Laboratory data

Measurements on Mg3(AsO4)2(H2O)8 (synthetic, specific gravity, 288 K) yield a density of 2.609 g/cm³.

By experiment, one obtains for CdNd2S4 (I-43d, Th3P4 type, calculated from X-ray cell) a density of 5.47 g/cm³.

Measurements on Ag2S yield a density of 7.36 g/cm³.

By experiment, one obtains for KBr0.385I0.615 (Fm-3m, rock salt, X-ray density, 300 K) a density of 2.997 g/cm³.

By experiment, one obtains for CaPdF4 (I4/mcm, KBrF4 type) a density of 4.59 g/cm³.

Measurements on FeSb2S4 (berthierite) yield a density of 4.6 g/cm³.

Measurements on MgTiO3 (hexagonal) yield a density of 3.91 g/cm³.

Measurements on MoSi2 (tetragonal) yield a density of 6.1 g/cm³.

By experiment, one obtains for Mg2TiO4 (293 K) a density of 3.52 g/cm³.

By experiment, one obtains for In2O3 (Ia-3, bixbyite, theoretical (X-ray) density) a density of 7.17 g/cm³.

Measurements on Ba2YCu3O6.07 (P4/mmm, tetragonal, calculated from unit cell, 298 K) yield a density of 6.14 g/cm³.

By experiment, one obtains for CaMoO4 (powellite) a density of 4.22 g/cm³.

Measurements on SrO yield a density of 5.04 g/cm³.

Measurements on Y3Al5O12 (Ia-3d, garnet, average specific gravity) yield a density of 4.55 g/cm³.

By experiment, one obtains for Fe23B6 (cubic) a density of 7.38 g/cm³.

Measurements on K2Cd(CN)4 (cubic crystals) yield a density of 1.846 g/cm³.

Measurements on Sr2EuSbO6 (tetragonal) yield a density of 6.3 g/cm³.

Measurements on MgS yield a density of 2.7 g/cm³.

By experiment, one obtains for TlMnCrF6 (cubic) a density of 5.03 g/cm³.

By experiment, one obtains for K (given as relative density) a density of 0.86 g/cm³.

Measurements on GeO2 (P42/mnm, rutile structure, 298 K) yield a density of 6.279 g/cm³.

Measurements on MnI2 (P-3m1, CdI2 type) yield a density of 4.984 g/cm³.

By experiment, one obtains for Ga2Sn2S5 (orthorhombic, from X-ray cell) a density of 4.241 g/cm³.

By experiment, one obtains for UN (cubic) a density of 14.3 g/cm³.